Ni (900 K) by measurement -> thermal conductivity 66.2 W/(m K)
Mg2SiO4 (at theoretical density, 1673 K) by measurement -> thermal conductivity 2.31 W/(m K)
Ni (1400 K) by measurement -> thermal conductivity 80 W/(m K)
Sb (polycrystal, 800 K) by measurement -> thermal conductivity 17 W/(m K)
Ni (99.9% pure, 673 K) by measurement -> thermal conductivity 59 W/(m K)
Ta (bcc, 293 K) by measurement -> thermal conductivity 56 W/(m K)
RbBr (105 K) by measurement -> thermal conductivity 12.2 W/(m K)
Pb (fcc, solid at melting point, 600 K) by measurement -> thermal conductivity 30.5 W/(m K)